Laboratory data

NaClO3 | measured | melting point 250 °C
In2O3 | measured | melting point 1900 °C
TiN (δ, congruent, 47.4 at.% N, above 1 MPa N2 pressure) | measured | melting point 3287 °C
CrCl3(H2O)6 (triclinic/monoclinic) | measured | melting point 95 °C
TaB2 (hexagonal) | measured | melting point 3000 °C
Ca12Al14O33 (C12A7 cage structure) | measured | melting point 1415 °C
FeP | measured | melting point 1370 °C
TiSi2 | measured | melting point 1545 °C
Be (polycrystal, commercial purity, 98-99% Be, consolidated powder) | measured | melting point 1285 °C
W2B5 | measured | melting point 2370 °C
LiRbF2 (incongruent) | measured | melting point 465 °C
SrCl2 | measured | melting point 878 °C